Measured properties

In the laboratory, Tl (hexagonal, 298 K) shows a resistivity of 18 μΩ cm.
In the laboratory, U (α, along [010], 298 K) shows a resistivity of 25.1 μΩ cm.
According to lab measurements, Fe (80 K) has a resistivity of 0.693 μΩ cm.
In the laboratory, Au (DC conductivity) shows a resistivity of 2.44 μΩ cm.
In the laboratory, Be (99.99 wt% pure, along c, 110 K) shows a resistivity of 0.183 μΩ cm.
According to lab measurements, Li (bcc, 298 K) has a resistivity of 9 μΩ cm.
In the laboratory, Fe0.808Ni0.192 (293 K) shows a resistivity of 31.6 μΩ cm.
According to lab measurements, Pu (residual resistivity subtracted, 295 K) has a resistivity of 143 μΩ cm.
In the laboratory, TaC (approximate, 3373 K) shows a resistivity of 145 μΩ cm.
In the laboratory, Y (P63/mmc, hcp, 1273 K) shows a resistivity of 190.6 μΩ cm.
In the laboratory, Ni (ideally pure, 200 K) shows a resistivity of 3.7 μΩ cm.
In the laboratory, Cu0.951Zn0.049 (5 wt% Zn, 293 K) shows a resistivity of 3 μΩ cm.
In the laboratory, Zn (P63/mmc, hcp, 293 K) shows a resistivity of 5.96 μΩ cm.
According to lab measurements, Yb (Fm-3m, fcc, 298 K) has a resistivity of 29 μΩ cm.
In the laboratory, Cu0.7Zn0.3 (293 K) shows a resistivity of 7 μΩ cm.
In the laboratory, TaSi2 (along [10-10], 293 K) shows a resistivity of 40.1 μΩ cm.
In the laboratory, Pr (residual resistivity subtracted, 200 K) shows a resistivity of 54 μΩ cm.
In the laboratory, Pb (fcc, 473 K) shows a resistivity of 36.48 μΩ cm.
According to lab measurements, Cu0.53Ni0.47 (300 K) has a resistivity of 50 μΩ cm.
According to lab measurements, Ir (1173 K) has a resistivity of 25.1 μΩ cm.
In the laboratory, CeFeAsO (P4/nmm, polycrystal, ZrCuSiAs type, sintered pellet, 300 K) shows a resistivity of 5400 μΩ cm.
According to lab measurements, W (along [100], 373.15 K) has a resistivity of 7.35 μΩ cm.
In the laboratory, Fe (99.97% pure, 293 K) shows a resistivity of 9.8 μΩ cm.
In the laboratory, TiC shows a resistivity of 68.2 μΩ cm.
In the laboratory, Al (conductivity, commercial purity, 298 K) shows a resistivity of 2.9 μΩ cm.
In the laboratory, Co56B32C12 (amorphous, 298 K) shows a resistivity of 438 μΩ cm.
According to lab measurements, Cd (P63/mmc, hcp, in the basal plane, 273 K) has a resistivity of 6.35 μΩ cm.
In the laboratory, Dy (hexagonal, in the basal plane, 298 K) shows a resistivity of 100.3 μΩ cm.
According to lab measurements, Ru (residual resistivity subtracted, 100 K) has a resistivity of 1.25 μΩ cm.
In the laboratory, Al (residual resistivity subtracted, 80 K) shows a resistivity of 0.25 μΩ cm.
According to lab measurements, Tl (473 K) has a resistivity of 30 μΩ cm.
In the laboratory, Cu (electrolytic, 478 K) shows a resistivity of 2.92 μΩ cm.